Measurements on V2.724S4 (C2/m, V3S4 type, V-deficient V3S4) yield a density of 4.1 g/cm³.

Measurements on SiO2 (P41212, low cristobalite, calculated from X-ray cell) yield a density of 2.3 g/cm³.

By experiment, one obtains for Rh (face-centered cubic, 293 K) a density of 12 g/cm³.

By experiment, one obtains for Ca2B6O11(H2O)13 (inyoite, monoclinic, specific gravity of mineral) a density of 1.9 g/cm³.

Measurements on W (fibre or wire) yield a density of 19 g/cm³.

Measurements on FeS2 (Pa-3, pyrite, from X-ray cell) yield a density of 5 g/cm³.

Measurements on TiO2 (P42/mnm, rutile, average specific gravity) yield a density of 4.3 g/cm³.

By experiment, one obtains for AgPb18SbTe20 (polycrystal, cubic, calculated from lattice parameter) a density of 8 g/cm³.

By experiment, one obtains for LiI (theoretical density) a density of 4.1 g/cm³.

Measurements on Rh5Si3 (Pbam, Rh5Ge3 type) yield a density of 9.5 g/cm³.

By experiment, one obtains for SiC (75R) a density of 3.2 g/cm³.

By experiment, one obtains for CuCrSnSe4 (cubic, experimental density) a density of 5.8 g/cm³.

By experiment, one obtains for ZnS (α (hexagonal), theoretical density) a density of 4.1 g/cm³.

Measurements on Fe0.910O (wüstite) yield a density of 5.6 g/cm³.

Measurements on Tb(IO3)3 (calculated X-ray density) yield a density of 5.8 g/cm³.

By experiment, one obtains for UOs2 (Fd-3m, MgCu2 type (C15), 297 K) a density of 19 g/cm³.

Measurements on SiC (β, theoretical full density) yield a density of 3.2 g/cm³.

By experiment, one obtains for Sr2Ga2GeOS6 (tetragonal, calculated from lattice parameters) a density of 3.6 g/cm³.

Measurements on BaFe2Si2O7 (P21/c, andremeyerite, natural crystal, minor Mn and Mg) yield a density of 4.2 g/cm³.

Measurements on YMn2Si2 (I4/mmm, powder, ThCr2Si2 type, from lattice constants, 293 K) yield a density of 5.2 g/cm³.

By experiment, one obtains for C (Fd-3m, diamond, approximate, given as specific gravity) a density of 3.5 g/cm³.

By experiment, one obtains for MnFe4(PO4)3(OH)5 (frondelite) a density of 3.5 g/cm³.

Measurements on Ba6Yb2Al4O15 (monoclinic, X-ray density) yield a density of 5.8 g/cm³.

Measurements on MoC (hexagonal) yield a density of 8.8 g/cm³.

By experiment, one obtains for Ge (amorphous, film, sputtered at 625 K substrate temperature, may contain microvoids) a density of 5.2 g/cm³.

By experiment, one obtains for Cs2Hg3Sn2S8 (triclinic, from X-ray cell) a density of 5.2 g/cm³.

Measurements on NH4PO3 (monoclinic) yield a density of 2.2 g/cm³.

Measurements on ZnCO3 (smithsonite, specific gravity of mineral) yield a density of 4.4 g/cm³.

By experiment, one obtains for Hg3S2Cl2 (α (corderoite), body-centred cubic, from X-ray cell) a density of 6.8 g/cm³.

Measurements on AsS (specific gravity relative to water) yield a density of 3.5 g/cm³.

Measurements on BaTiO3 (HT phase) yield a density of 6.1 g/cm³.

By experiment, one obtains for SiO2 (tridymite, orthorhombic) a density of 2.3 g/cm³.